Reported measurements

Measurements on CoFe0.6Ga1.4O4 (spinel, slowly cooled) yield a saturation moment per atom of 0.287 μB.
By experiment, one obtains for GdCo11FeB6 (R-3m, at 10 T, 17 K) a saturation moment per atom of 0.0595 μB.
By experiment, one obtains for Co (saturation, extrapolated to 0 K, 0 K) a saturation moment per atom of 1.716 μB.
Measurements on NiFe1.5Sc0.5O4 yield a saturation moment per atom of 0.1 μB.
Measurements on Sr1.85Pr0.15FeMoO6 (I4/m, polycrystal, tetragonal double perovskite, 100 K) yield a saturation moment per atom of 0.262 μB.
Measurements on Y3Ni7B2C (P63/mmc, at 5 T, 5 K) yield a saturation moment per atom of 0.0215 μB.
Measurements on SmFe4As12 (polycrystal, filled skutterudite, higher-purity sample, RRR 40) yield a saturation moment per atom of 0.0312 μB.
By experiment, one obtains for GdAl1.55Ni0.45 a saturation moment per atom of 2.02 μB.
By experiment, one obtains for Ni2MnSn (10 K) a saturation moment per atom of 1.01 μB.
Measurements on HoPd2Si (Pnma, Fe3C type) yield a saturation moment per atom of 1.92 μB.
By experiment, one obtains for Na2NiFeF7 (weberite type) a saturation moment per atom of 0.136 μB.
Measurements on Ni0.958Mo0.042 (extrapolated to 0 K) yield a saturation moment per atom of 0.37 μB.
Measurements on Gd (α, at ~0 K, easy axis 30° to c) yield a saturation moment per atom of 7.63 μB.
By experiment, one obtains for CuMg0.5Mn1.5O4 (spinel, treated at 900 C in O2, furnace cooled, 4.2 K) a saturation moment per atom of 0.399 μB.
By experiment, one obtains for Tm (hcp, along c, 0 K) a saturation moment per atom of 7.14 μB.
Measurements on Gd3Fe5O12 (Ia-3d, garnet, saturation moment at 0 K, 0 K) yield a saturation moment per atom of 0.8 μB.